Reported measurements

By experiment, one obtains for Hg (β, tetragonal, from X-ray lattice constants) a density of 14.77 g/cm³.

By experiment, one obtains for MgSO4(H2O)7 (P212121, epsomite, given as specific gravity) a density of 1.68 g/cm³.

By experiment, one obtains for Zn43Sb57 (amorphous, bulk, made by solid-state amorphization of quenched high-pressure phase) a density of 6.3 g/cm³.

Measurements on Mn3Si yield a density of 6.72 g/cm³.

Measurements on FeS2 (pyrite, printed as specific gravity of mineral) yield a density of 5 g/cm³.

By experiment, one obtains for Mg (polycrystal, sintered and hot extruded, 0.08% porosity) a density of 1.7378 g/cm³.

By experiment, one obtains for GaSbO4 (P42/mnm, rutile) a density of 6.54 g/cm³.

Measurements on IrSi (Pnma, MnP type) yield a density of 13.067 g/cm³.

By experiment, one obtains for Ag2HgSnSe4 (orthorhombic, calculated from X-ray cell) a density of 6.523 g/cm³.

Measurements on NaCrSi2O6 (ureyite) yield a density of 3.605 g/cm³.

Measurements on Y2O3 (207 K) yield a density of 5.055 g/cm³.

Measurements on MnS2 (hauerite, from specific gravity) yield a density of 3.46 g/cm³.

By experiment, one obtains for Sn3Bi2Se6 (cubic, calculated from X-ray cell) a density of 6.5578 g/cm³.

By experiment, one obtains for Mg6Al2(OH)18(H2O)4 (R-3m, meixnerite, from X-ray cell) a density of 1.953 g/cm³.

By experiment, one obtains for SiO2 (quartz, whisker, 298 K) a density of 2.65 g/cm³.

Measurements on ZnTe (F-43m, zincblende) yield a density of 5.7 g/cm³.